Experimental results

Task: give the experimental result for CdSb.
Answer: formation enthalpy -2.7 kcal/mol

Q: What formation enthalpy has been measured for PtS (298 K)?
A: -19.86 kcal/mol.

Q: What formation enthalpy has been measured for Hg2Cl2 (298 K)?
A: -62 kcal/mol.

Task: give the experimental result for NaO2 (298 K).
Answer: formation enthalpy -62.2 kcal/mol

Task: give the experimental result for PbS (298 K).
Answer: formation enthalpy -22.54 kcal/mol

Task: give the experimental result for N2H4(HCl) (solid, 298 K).
Answer: formation enthalpy -46.93 kcal/mol

Task: give the experimental result for UN (average of fluorine and oxygen calorimetry values, 298 K).
Answer: formation enthalpy -72.4 kcal/mol

Q: What formation enthalpy has been measured for SO3 (ice-like)?
A: -106 kcal/mol.

Task: give the experimental result for CuFe2O4 (298 K).
Answer: formation enthalpy -230.69 kcal/mol

Task: give the experimental result for As2O5 (291 K).
Answer: formation enthalpy -217.9 kcal/mol

Task: give the experimental result for Ag2SO3.
Answer: formation enthalpy -116 kcal/mol

Task: give the experimental result for BeSO4(H2O)2 (298 K).
Answer: formation enthalpy -433.2 kcal/mol